Values from experiment

[experimental] CoNb2O6 (component 22, at 5-500 kHz, 298 K): static permittivity = 21.4
[experimental] BaTiO3 (approximate, perpendicular to ferroelectric axis, in the basal plane, 298 K): static permittivity = 5000
[experimental] MgGa2O4 (ceramic, maximum value among ceramics): static permittivity = 9.3
[experimental] BaTi0.95Ni0.05O3 (ceramic, oxygen deficient, microwave frequency): static permittivity = 56
[experimental] ZnWO4 (at 5-500 kHz, along b, 298 K): static permittivity = 16.1
[experimental] Sb2S3 (stibnite, at 1 kHz, along c, 298 K): static permittivity = 180
[experimental] CaPr0.5Ta0.5O3 (ceramic, microwave frequency): static permittivity = 24
[experimental] Li0.0582Na0.4559K0.4559Ba0.03Nb0.97Ti0.03O3 (ceramic, perovskite, at 1 kHz): static permittivity = 800
[experimental] Ca0.8Nd0.1333TiO3 (ceramic, microwave frequency): static permittivity = 119
[experimental] NaI: static permittivity = 7.3
[experimental] Ba3LaNb3O12 (ceramic, microwave frequency): static permittivity = 43.5
[experimental] ZrO2 (film, approximate, gate dielectric film): static permittivity = 25
[experimental] H2O (ice I, 243 K): static permittivity = 99
[experimental] Na0.5Bi0.5TiO3 (Eu-doped, at 1 Hz): static permittivity = 732
[experimental] BaTiO3 (ceramic, poled piezoelectric ceramic): static permittivity = 1900
[experimental] C (Fd-3m, diamond, at 1 kHz): static permittivity = 5.66
[experimental] Al2O3 (film, grown by anodic oxidation): static permittivity = 8
[experimental] SiO2 (amorphous, film, sputtered): static permittivity = 3.8
[experimental] DyFeO3 (orthoferrite, at 380 GHz, along c, 300 K): static permittivity = 26.2
[experimental] LaAlO3 (substrate, microwave): static permittivity = 23.4
[experimental] Ba(Zn0.5W0.5)O3 (ceramic, at 6.8 GHz): static permittivity = 29.1
[experimental] InP: static permittivity = 12.37
[experimental] AlSb (cubic): static permittivity = 11.21
[experimental] Al2SiO4F2 (topaz, at 400 MHz, along a): static permittivity = 6.65
[experimental] BeO (at 10 GHz): static permittivity = 6.6
[experimental] Ta2O5 (amorphous, film, approximate, slightly oxygen-deficient): static permittivity = 23
[experimental] PbTiO3 (tetragonal perovskite, constant stress, along a, 298 K): static permittivity = 210
[experimental] NaCl (Fm-3m, rock salt, static or low frequency): static permittivity = 6.29
[experimental] CaCO3 (R-3c, calcite, at 1-10 kHz, in the basal plane, 293 K): static permittivity = 8.5
[experimental] BaSnB2O6 (ceramic, commercial low-temperature co-fired ceramic): static permittivity = 8.5
[experimental] CaZn0.01Ti0.99O3 (ceramic, microwave frequency, sintered at 1250 C, slightly oxygen-deficient): static permittivity = 157
[experimental] Sr5Ta4O15 (ceramic, at 5.99 GHz): static permittivity = 41